CrO2 (P42/mnm, rutile, printed per Cr atom) was studied experimentally, and its saturation moment per atom equals 0.67 μB.
As measured, Ni2MnSn (Heusler, 10 K) is found to have a saturation moment per atom of 1 μB.
As measured, Rh2MnGe (L21, spontaneous magnetisation at 4.2 or 5 K) is found to have a saturation moment per atom of 1.1 μB.
As measured, Sr2FeMoO6 (I4/m, polycrystal, double perovskite, tetragonal I4/m, 78.07% Fe/Mo order, 5 K) is found to have a saturation moment per atom of 0.22 μB.
Na5V3F14 (powder, extrapolated to 0 K) was studied experimentally, and its saturation moment per atom equals 0.088 μB.
Fe (bcc, from saturation magnetization) was studied experimentally, and its saturation moment per atom equals 2.2 μB.
Fe3N (P6322, ε) was studied experimentally, and its saturation moment per atom equals 1.5 μB.
As measured, CoS2 (along [110], 2 K) is found to have a saturation moment per atom of 0.31 μB.